Experimental results

When SnO2 (3d5/2, bulk SnO2, for Sn) is measured, the core-level binding energy is 486.6 eV.
When Ni0.5Mg0.5Fe2O4 (Fd-3m, powder, spinel, Mg 1s, tetrahedral component, nanocrystalline powder, for Mg) is measured, the core-level binding energy is 1305.6 eV.
Researchers measured TiO2 (powder, Ti 2p, for Ti) and found that its core-level binding energy is 459 eV.
Researchers measured Y (3s1/2, for Y) and found that its core-level binding energy is 395 eV.
Researchers measured Ce (4d3/2, for Ce) and found that its core-level binding energy is 112 eV.
Researchers measured CrBr3 (2p3/2, for Cr) and found that its core-level binding energy is 576.2 eV.
When Ca1.97Sm0.03GaNbO6 (Pnma, powder, double perovskite, 3d, C 1s referenced, for Ga) is measured, the core-level binding energy is 19.86 eV.
Researchers measured K3Cr(OH)6Mo6O18(H2O)7 (1s, C 1s = 285.0 eV reference, for O) and found that its core-level binding energy is 531.1 eV.
Researchers measured Ti3AlC2 (2p, for Al) and found that its core-level binding energy is 71.9 eV.
When GeO2 (2p3/2, for Ge) is measured, the core-level binding energy is 1221 eV.
When PbI2 (4f7/2, for Pb) is measured, the core-level binding energy is 138.35 eV.
Researchers measured K3Mn(CN)6 (2p3/2, for Mn) and found that its core-level binding energy is 642 eV.
When BaCO3 (powder, 3d5/2, for Ba) is measured, the core-level binding energy is 780.7 eV.
Researchers measured Ho (3d3/2, for Ho) and found that its core-level binding energy is 1392 eV.
Researchers measured HfO2 (film, 1s, lattice O-Hf component, slightly O-deficient polycrystalline film, for O) and found that its core-level binding energy is 530.33 eV.
When Ga2O3 (3d, for Ga) is measured, the core-level binding energy is 20 eV.